Values from experiment

compound & method & linear thermal expansion coefficient [10⁻⁶/K] \\
\hline
PdO (P42/mmc, tetragonal, along a, 293 to 1023 K) & experiment & 6.7 \\
BeO (polycrystal, 298 to 1273 K) & experiment & 9 \\
As2Se3 (amorphous, 293 K) & experiment & 20.7 \\
MnO & experiment & 13 \\
Th0.75Ce0.125Zr0.125O2 (Fm-3m, fluorite, 293 to 1473 K) & experiment & 9.75 \\
C (Fd-3m, diamond, natural diamond, 600 K) & experiment & 3.09 \\
NbC & experiment & 7.72 \\
AlN (ceramic, hot-pressed, 2% porosity) & experiment & 5.6 \\
Fe2TiO5 (pseudobrookite, Cmcm setting, along a, 293 to 1293 K) & experiment & 0.6 \\
Fe (bcc, 673 K) & experiment & 14.2 \\
B (1073 to 1323 K) & experiment & 6.9 \\
SiO2 (cristobalite, mean over 20-700 C, 293 to 973 K) & experiment & 17.5 \\
W (873 K) & experiment & 4.6 \\
BeO (ceramic, 298 to 873 K) & experiment & 9.6 \\
Al (800 K) & experiment & 34 \\
BeAl2O4 (alexandrite, lightly Cr-doped, along c) & experiment & 7 \\